Q: What Young's modulus has been measured for Cu (fcc, derived from single-crystal elastic constants, along [111])?
A: 191.1 GPa.

Q: What Young's modulus has been measured for Ni (commercial purity, typical value, 298 K)?
A: 200 GPa.

Task: give the experimental result for SiC (ceramic, pressureless sintered, density 3.0 g/cm3).
Answer: Young's modulus 405 GPa

Task: give the experimental result for Zn (film, electrodeposited).
Answer: Young's modulus 96.5 GPa

Q: What Young's modulus has been measured for Al2O3 (ceramic, 99% Al2O3 seal grade, density 3792 kg/m3)?
A: 345 GPa.

Task: give the experimental result for Si3N4 (ceramic, sintered engineering ceramic, bending, 298 K).
Answer: Young's modulus 304 GPa

Task: give the experimental result for Cr2GeC.
Answer: Young's modulus 245 GPa

Task: give the experimental result for W (polycrystal, 99.95% purity, recrystallized, 293 K).
Answer: Young's modulus 407 GPa

Q: What Young's modulus has been measured for Pt (polycrystal, 298 K)?
A: 169.85 GPa.

Q: What Young's modulus has been measured for ZrN?
A: 400 GPa.

Task: give the experimental result for Al2O3 (approximate value, dense).
Answer: Young's modulus 415 GPa

Q: What Young's modulus has been measured for Cu (polycrystal, hard-drawn wire)?
A: 117.68 GPa.

Task: give the experimental result for V (Im-3m, bcc, 298 K).
Answer: Young's modulus 131 GPa

Q: What Young's modulus has been measured for Au (from single-crystal elastic compliances, along [111], 298 K)?
A: 117 GPa.

Task: give the experimental result for Zr (298 K).
Answer: Young's modulus 95.6 GPa

Q: What Young's modulus has been measured for Hg0.54Cd0.46Se (film, on GaSb (211)B substrate)?
A: 54 GPa.